Experiment gives W (for W) an activation energy of diffusion of 586 kJ/mol.

Experiments find that In (for Au, 298 to 413 K) has an activation energy of diffusion of 28 kJ/mol.